Measured properties

composition, source, formation enthalpy [kJ/mol]
MgCO3 (298 K), lab-measured, -1097
"NH4NO3 (solid, 298 K)", lab-measured, -366.5
UOCl3 (298 K), lab-measured, -1163
MgH2 (rutile), lab-measured, -74.6
GaS (P63/mmc), lab-measured, -196
Tl2O (298 K), lab-measured, -175.3
K2ReCl6, lab-measured, -1333
"(NH4)2SO4 (orthorhombic, 298 K)", lab-measured, -1180.3
NaCaPO4 (298 K), lab-measured, -2004.1
CoO, lab-measured, -238.4
AgCN, lab-measured, 146.02
"SiO2 (quartz, 298 K)", lab-measured, -908.95
Ni3S4 (298 K), lab-measured, -301.11
"CaMgSiO4 (monticellite, 298 K)", lab-measured, -2251.3
"SiO2 (α, 298 K)", lab-measured, -911.5
ZrN (cubic), lab-measured, -366
UOF4 (298.15 K), lab-measured, -1924.6
"Ag3Sn (ε, nominal composition Ag0.744Sn0.256, 298 K)", lab-measured, -16.7
"Mn (β, 298 K)", lab-measured, 2
CsN(NO2)2, lab-measured, -273.55
CoSi (cubic), lab-measured, -100.5
"BaO (mean of two measurements, 298 K)", lab-measured, -527.6
GeS (298 K), lab-measured, -76.868
Na2Ti3O7 (298 K), lab-measured, -3489.5